Laboratory data

[experimental] Y3Al5O12 (Ia-3d, garnet, deep donor (0/+), Ce3+/Ce4+, on Y site, for Ce): defect level above the valence band = 2.4 eV
[experimental] Ge (donor, D+ state, for Co): defect level above the valence band = 0.081 eV
[experimental] Ge (acceptor, for Cu): defect level above the valence band = 0.045 eV
[experimental] Ge (substitutional, single acceptor 0/-, p-type Ge, apparent activation energy, for Ni): defect level above the valence band = 0.223 eV
[experimental] GaP (hole trap, thermal emission activation energy, for Ni): defect level above the valence band = 0.95 eV
[experimental] Ge (acceptor, 0/-, substitutional, for Ag): defect level above the valence band = 0.1 eV
[experimental] SiC (4H, acceptor, activation energy, approximate, for Al): defect level above the valence band = 0.24 eV
[experimental] Si (substitutional, for Ni): defect level above the valence band = 0.19 eV
[experimental] Si (donor, (0/+), for interstitial C): defect level above the valence band = 0.28 eV
[experimental] GaAs (deep acceptor, one of two Fe levels, for Fe): defect level above the valence band = 0.37 eV
[experimental] Si (substitutional, donor (+/0), activation enthalpy, for Ni): defect level above the valence band = 0.16 eV
[experimental] Si (acceptor, X centre (acceptor-carbon complex), for Ga-C complex): defect level above the valence band = 0.057 eV
[experimental] Ge (single acceptor, substitutional, 0/-, for Ni): defect level above the valence band = 0.217 eV
[experimental] Si (donor, substitutional Au, interstitial Mn, for Au-Mn pair): defect level above the valence band = 0.57 eV
[experimental] C (film, diamond, neutral Si-V, optical threshold, for silicon-vacancy complex): defect level above the valence band = 2.5 eV
[experimental] SiC (4H, acceptor, listed for quasi-cubic site, for B): defect level above the valence band = 0.628 eV
[experimental] GaN (acceptor, -/0, Ga site, for Cd): defect level above the valence band = 0.55 eV
[experimental] GaAs (F-43m, zincblende, acceptor, for Cd): defect level above the valence band = 0.03 eV
[experimental] Cd0.9Mn0.1Te (acceptor, using assumed donor energies, for As): defect level above the valence band = 0.12 eV
[experimental] Si (donor, interstitial W, for W): defect level above the valence band = 0.4 eV
[experimental] GaAs (donor, one of two charge states, for EL2 defect (As antisite related)): defect level above the valence band = 0.52 eV
[experimental] ZnS (singly charged activator (acceptor), for Ag): defect level above the valence band = 0.7 eV
[experimental] GaAs (acceptor (-/0), substitutional on cation site, for Ni): defect level above the valence band = 0.35 eV
[experimental] SiC (film, 6H, deep B centre, B-implanted Al-doped epitaxial layer, for B): defect level above the valence band = 0.58 eV
[experimental] InP (acceptor, Fe3+/Fe2+, In site, thermal activation energy, for Fe, 300 K): defect level above the valence band = 0.68 eV
[experimental] ZnO (acceptor, substitutional on Zn site, from modelling bulk hole conduction above 400 K, for Li): defect level above the valence band = 0.86 eV
[experimental] Si (for Os): defect level above the valence band = 0.18 eV
[experimental] InSb (acceptor, for Cr): defect level above the valence band = 0.07 eV
[experimental] GaN (acceptor, approximate, from broad emission band assuming conduction band to acceptor recombination, for Zn, 2 K): defect level above the valence band = 0.34 eV
[experimental] GaAs (F-43m, zincblende, acceptor, Ga site, for Mn): defect level above the valence band = 0.11 eV
[experimental] GaN (acceptor, third of four Zn levels, for Zn): defect level above the valence band = 1.02 eV
[experimental] Si (double donor +/++, interstitial, for Mn): defect level above the valence band = 0.25 eV